Values from experiment

Q: What thermal conductivity has been measured for C (diamond)?
A: 19 W/(cm K).

Q: What thermal conductivity has been measured for Pt (Fm-3m, fcc, 300 K)?
A: 0.72 W/(cm K).

Task: give the experimental result for Al (at least 99.9% pure, 14 K).
Answer: thermal conductivity 71.3 W/(cm K)

Q: What thermal conductivity has been measured for Fe (bcc, 298 K)?
A: 0.8 W/(cm K).

Task: give the experimental result for GaSb (solid at melting point, 985 K).
Answer: thermal conductivity 0.0781 W/(cm K)

Task: give the experimental result for Al (Fm-3m, fcc, fully annealed, high purity, 273.2 K).
Answer: thermal conductivity 2.36 W/(cm K)

Task: give the experimental result for C (Fd-3m, diamond, Type IIb, electrically conducting, 91 K).
Answer: thermal conductivity 63 W/(cm K)

Task: give the experimental result for MgAl7O11.5 (Fd-3m, spinel, 126.47 K).
Answer: thermal conductivity 0.332 W/(cm K)